Values from experiment

Q: What unit cell has been measured for SrCO3 (aragonite type, 299 K)?
A: a = 8.41 Å, b = 6.03 Å, c = 5.11 Å.

Task: give the experimental result for Ba3MgU2O9 (ordered perovskite).
Answer: unit cell a = 8.53 Å

Task: give the experimental result for TiN (film, from out-of-plane XRD, MBE film on Al2O3(0001), along [111]).
Answer: unit cell a = 4.24 Å

Q: What unit cell has been measured for U6Fe0.5Co0.5 (I4/mcm, U6Mn type)?
A: a = 10.34 Å, c = 5.22 Å.

Q: What unit cell has been measured for Tl (α hexagonal)?
A: a = 3.46 Å.

Task: give the experimental result for AlAsO4 (orthorhombic, crystallised by heating amorphous precipitate to about 850 C, unstable).
Answer: unit cell a = 10.9 Å, b = 8.96 Å, c = 8.22 Å

Task: give the experimental result for Ag4Hg2GeSe6 (γ-phase, orthorhombic).
Answer: unit cell a = 7.64 Å, b = 7.64 Å, c = 10.81 Å

Q: What unit cell has been measured for Mg(OH)2 (hP3)?
A: a = 3.15 Å.

Task: give the experimental result for Zn (hexagonal, 653 K).
Answer: unit cell a = 2.67 Å

Task: give the experimental result for AcOCl (P4/nmm, PbFCl type).
Answer: unit cell a = 4.25 Å, c = 7.08 Å

Q: What unit cell has been measured for ThO2 (fcc)?
A: a = 5.6 Å.

Task: give the experimental result for PtB (hexagonal).
Answer: unit cell a = 3.36 Å, c = 4.06 Å

Q: What unit cell has been measured for Bi2GeO5?
A: a = 15.69 Å, b = 5.49 Å, c = 5.38 Å.

Task: give the experimental result for CdSb (orthorhombic).
Answer: unit cell c = 8.51 Å

Q: What unit cell has been measured for Ca10Mg2Al4Si9O34(OH)4 (S2_3)?
A: a = 15.66 Å, c = 11.85 Å.

Task: give the experimental result for Sn4P3 (Bi3Se4 type).
Answer: unit cell c = 35.35 Å

Q: What unit cell has been measured for MgSiO3 (high-temperature clinoenstatite, high-temperature form)?
A: a = 9.93 Å, b = 8.79 Å, c = 5.34 Å.

Q: What unit cell has been measured for Co3S4 (cubic)?
A: a = 9.4 Å.

Task: give the experimental result for Ru0.9688Rh0.0312 (uncorrected for refraction, 298 K).
Answer: unit cell a = 2.71 Å, c = 4.28 Å

Task: give the experimental result for Pb2Br2CO3 (phosgenite type).
Answer: unit cell a = 8.36 Å, c = 9.08 Å

Q: What unit cell has been measured for Al2Mg5Se8 (orthorhombic)?
A: a = 13.3 Å, b = 6.32 Å, c = 7.72 Å.

Q: What unit cell has been measured for U2O(PO4)2 (powder, orthorhombic)?
A: a = 7.09 Å, b = 9.04 Å, c = 12.7 Å.

Task: give the experimental result for YBaLaNiCu2O7 (powder, tetragonal, nominal oxygen content, 7±δ; minor impurity phase present).
Answer: unit cell a = 3.86 Å, c = 11.57 Å

Q: What unit cell has been measured for Tm (P63/mmc, hcp (A3))?
A: a = 3.53 Å, c = 5.57 Å.